As measured, Co2MnSn (Fm-3m, L2_1 Heusler) is found to have a saturation moment per atom of 1.25 μB.

GdFe10Cr2 (I4/mmm, ThMn12 type, 77 K) was studied experimentally, and its saturation moment per atom equals 0.862 μB.

As measured, NpFe2 (polycrystal, Laves phase, extrapolated to saturation, 5 K) is found to have a saturation moment per atom of 1.03 μB.

Ni0.952Ti0.048 was studied experimentally, and its saturation moment per atom equals 0.43 μB.

NdCo12B6 (R-3m, SrNi12B6 type, 4.2 K) was studied experimentally, and its saturation moment per atom equals 0.463 μB.

Al0.93Cr0.07N (film, dilute Cr doping, printed per Cr atom, only part of Cr magnetically active) was studied experimentally, and its saturation moment per atom equals 0.021 μB.

Au4Mn was studied experimentally, and its saturation moment per atom equals 0.83 μB.

As measured, Y2Co17 (P63/mmc, Th2Ni17 type, 4.2 K) is found to have a saturation moment per atom of 1.47 μB.